Values from experiment

formula & method & unit cell \\
\hline
Cr2Sn3Se7 (monoclinic) & experiment & a = 12.765 Å, b = 3.835 Å, c = 11.785 Å \\